Mn0.5Zn0.5Fe2O4 (Fd-3m, spinel) | measured | Curie temperature 413 K
Ni3(Cr(CN)6)2(H2O)15 (polycrystal, approximate) | measured | Curie temperature 56 K
Tl2Mn2O7 (Fd-3m, pyrochlore) | measured | Curie temperature 142 K
ErCu3Fe4O12 (perovskite, ferrimagnetic, approximate) | measured | Curie temperature 240 K
Ca2MnReO6 | measured | Curie temperature 110 K
Gd0.6Tb0.4 | measured | Curie temperature 271 K
Ba5MgZnTi3Fe12O31 (18H) | measured | Curie temperature 357 K
EuB6 | measured | Curie temperature 14 K
MnFeP0.75As0.25 (P-62m, hexagonal Fe2P type) | measured | Curie temperature 168 K
Fe0.512Ni0.488 (50 mass% Ni, {100}<100> textured) | measured | Curie temperature 773 K
BaFe12O19 (magnetoplumbite (M-type)) | measured | Curie temperature 723 K
SrFe12O19 | measured | Curie temperature 733 K